Reported measurements

Researchers measured Si (interstitial Fe, p-type Si, for Fe) and found that its defect level above the valence band is 0.395 eV. Researchers measured Si (donor level, electron-irradiated p-type, for divacancy) and found that its defect level above the valence band is 0.2 eV. Researchers measured Ge (Cu introduced into non-irradiated p-type, for Cu) and found that its defect level above the valence band is 0.33 eV. Researchers measured Ge (diamond, acceptor, substitutional, for Al) and found that its defect level above the valence band is 0.0102 eV. Researchers measured Ge (acceptor, for B, 7 K) and found that its defect level above the valence band is 0.01047 eV. Researchers measured Si (level H109, slow-diffusing, for Hf) and found that its defect level above the valence band is 0.25 eV. When SiC (P63mc, 6H, acceptor, for Ga) is measured, the defect level above the valence band is 0.333 eV. When Ge (first acceptor level, for Cu) is measured, the defect level above the valence band is 0.037 eV. Researchers measured Si (acceptor, X-center, for B-C pair) and found that its defect level above the valence band is 0.0371 eV. Researchers measured Ge (acceptor, for Zn) and found that its defect level above the valence band is 0.032 eV. Researchers measured Si (donor, pair axis <100>, metastable, for Fe-Al pair) and found that its defect level above the valence band is 0.13 eV. When C (diamond, acceptor, substitutional, ionisation energy, for B) is measured, the defect level above the valence band is 0.37 eV. Researchers measured GaAs (acceptor, neutral to singly ionized, substitutional metal site, for Mn) and found that its defect level above the valence band is 0.11 eV. When ZnSe (Cr 2+/1+ level, optical ionization energy from fit to photoionization spectrum, for Cr, 4 K) is measured, the defect level above the valence band is 2.223 eV. When CdTe (deep level in Cu-doped material, for Cu) is measured, the defect level above the valence band is 0.36 eV. Researchers measured GaAs (acceptor, Ga site, for Mn) and found that its defect level above the valence band is 0.111 eV.